Experimental results

| compound | heat capacity [J/(mol K)], experimental |
|---|---|
| MgO (298 K) | 37.79 |
| Ag3Sb (298 K) | 102 |
| Sn (298 K) | 26.36 |
| CsI (Pm-3m, B2, 298.15 K) | 52.6 |
| Mn2SiO4 (Pnma, tephroite, 298.15 K) | 129.9 |
| Te (trigonal) | 25.73 |
| B4C (ceramic) | 51 |
| Ti (hexagonal, 99.5% pure, 293 K) | 25 |
| Cr2O3 (ceramic) | 111 |
| PbBr2 (298.15 K) | 79.6 |
| Ti (P63/mmc, hcp, 293 K) | 25.06 |
| V (labelled c_v in source, 293 K) | 25.6 |